Measured properties

By experiment, one obtains for Fe0.952Ni0.048 (95 wt% Fe, 300 K) a resistivity of 20.2 μΩ cm.
Measurements on Cr3C2 (orthorhombic) yield a resistivity of 84.4 μΩ cm.
Measurements on Pb (Fm-3m, fcc, 99.94% Pb, copper-bearing, 293 K) yield a resistivity of 20.65 μΩ cm.
By experiment, one obtains for Tl (P63/mmc, polycrystal, hcp, 295 K) a resistivity of 17 μΩ cm.
Measurements on Sn (291 K) yield a resistivity of 11.338 μΩ cm.
Measurements on Ti (commercial purity, 298 K) yield a resistivity of 41.7 μΩ cm.
Measurements on Al (fcc) yield a resistivity of 2.66 μΩ cm.
Measurements on BaRuO3 (film, 4H, 460 nm epitaxial film with anti-phase boundaries and misfit dislocations, about twice bulk crystal value, in the basal plane, 295 K) yield a resistivity of 810 μΩ cm.
By experiment, one obtains for Ru (hexagonal) a resistivity of 6.71 μΩ cm.
Measurements on U (orthorhombic, along b, 298 K) yield a resistivity of 25.5 μΩ cm.
Measurements on Ag (pure bulk, 300 K) yield a resistivity of 1.63 μΩ cm.
By experiment, one obtains for Mo (Im-3m, bcc, 2800 K) a resistivity of 78.2 μΩ cm.
Measurements on CoSi2 (film, depends strongly on preparation) yield a resistivity of 15 μΩ cm.
Measurements on Cu (conductor-grade copper, 293 K) yield a resistivity of 1.75 μΩ cm.
By experiment, one obtains for Mn (pure sample, 273 K) a resistivity of 140 μΩ cm.
By experiment, one obtains for Cu0.902Zn0.098 (90 wt% Cu, 100 K) a resistivity of 2.33 μΩ cm.
By experiment, one obtains for Mg (99.80% purity, 293 K) a resistivity of 4.46 μΩ cm.
Measurements on Sn (commercially pure, 298 K) yield a resistivity of 11.1 μΩ cm.
By experiment, one obtains for Ni3Sn4 a resistivity of 30 μΩ cm.
Measurements on Fe (solid at melting point, 1808 K) yield a resistivity of 127.5 μΩ cm.
By experiment, one obtains for W (printed as conductivity, 273 K) a resistivity of 5 μΩ cm.
Measurements on Pb (drawn, 291 K) yield a resistivity of 20.8 μΩ cm.
By experiment, one obtains for NbSi2 (along [10-10], 293 K) a resistivity of 39.15 μΩ cm.
Measurements on Fe (average for iron, 293 K) yield a resistivity of 10 μΩ cm.